Laboratory data

- NiZn0.5FeTi0.5O4 (approximate): Curie temperature (lab-measured) 200 °C
- (NiO)0.317(ZnO)0.165(Fe2O3)0.518 (ceramic, spinel): Curie temperature (lab-measured) 380 °C
- Mn0.455Zn0.495Fe2.05O4 (ceramic): Curie temperature (lab-measured) 110 °C
- Fe62Ni16Si8B14 (amorphous): Curie temperature (lab-measured) 460 °C
- Ni0.31Zn0.69Fe2O4: Curie temperature (lab-measured) 130 °C
- K0.058V(Cr(CN)6)0.79(SO4)0.058(H2O)0.93 (amorphous, amorphous powder): Curie temperature (lab-measured) 99 °C
- MnBi (approximate value): Curie temperature (lab-measured) 370 °C
- SrFe12O19 (P63/mmc, magnetoplumbite (M-type)): Curie temperature (lab-measured) 462 °C
- Fe75P15C10 (amorphous, liquid-quenched glass): Curie temperature (lab-measured) 320 °C
- PtFe (P4/mmm, CuAu(I) type, fully ordered bulk): Curie temperature (lab-measured) 450 °C
- CoFe: Curie temperature (lab-measured) 986 °C
- Fe3P (approximate, kink in crystallised multiphase Fe-P-C sample): Curie temperature (lab-measured) 430 °C
- Fe3C (Pnma, cementite, nominal 25 at% C, synthesised at 1 GPa): Curie temperature (lab-measured) 187 °C
- Fe0.879Si0.121 (6.5 wt% Si): Curie temperature (lab-measured) 700 °C
- Ni50Fe50 (nominal composition, typical value): Curie temperature (lab-measured) 500 °C
- Fe (commercial iron, 0.2 wt% impurity): Curie temperature (lab-measured) 770 °C
- MnBi (ferromagnetic-paramagnetic transition): Curie temperature (lab-measured) 355 °C
- Fe (99.95% pure): Curie temperature (lab-measured) 770 °C
- MnB (orthorhombic): Curie temperature (lab-measured) 260 °C
- Mn3.535Cr0.465N0.88375 (powder, perovskite type): Curie temperature (lab-measured) 501 °C
- CuFe2O4: Curie temperature (lab-measured) 490 °C
- Fe (technically pure iron): Curie temperature (lab-measured) 770 °C
- Fe (Im-3m, α): Curie temperature (lab-measured) 776 °C
- Ba2Zn2Fe12O22 (hexagonal ferrite): Curie temperature (lab-measured) 130 °C
- Ni (Fm-3m, fcc, approximate): Curie temperature (lab-measured) 360 °C
- Mg1.0133Fe1.98V0.0067O4 (Fd-3m, ceramic, spinel, quenched from 900 C): Curie temperature (lab-measured) 295 °C
- Fe3O4 (Fd-3m, magnetite, inverse spinel, stoichiometric): Curie temperature (lab-measured) 586 °C
- NiFe2O4 (Fd-3m, spinel): Curie temperature (lab-measured) 595 °C
- MnAu4 (ordered face-centred tetragonal): Curie temperature (lab-measured) 100 °C
- Fe80P13C7 (amorphous, approximate, melt-quenched ribbon): Curie temperature (lab-measured) 340 °C
- Fe0.757Si0.142Al0.074Ni0.027: Curie temperature (lab-measured) 670 °C
- NiFe0.5Ga1.5O4: Curie temperature (lab-measured) -100 °C